The gap is 2.8 eV for CrOCl and 0 eV for Cd₂Re₂O₇.